Measured properties

Researchers measured NiTe (P63/mmc, NiAs type, 298 K) and found that its formation enthalpy is -8.52 kcal/mol.
When NH4S4 is measured, the formation enthalpy is -34.8 kcal/mol.
When Eu2O3 (298 K) is measured, the formation enthalpy is -392.3 kcal/mol.
Researchers measured KClO4 (298 K) and found that its formation enthalpy is -103.8 kcal/mol.
When Na2O (298 K) is measured, the formation enthalpy is -100.7 kcal/mol.
When FeI2 (298 K) is measured, the formation enthalpy is -24.2 kcal/mol.
When PuF4 (298 K) is measured, the formation enthalpy is -424 kcal/mol.
When CoAs (CoP type, 298 K) is measured, the formation enthalpy is -13.6 kcal/mol.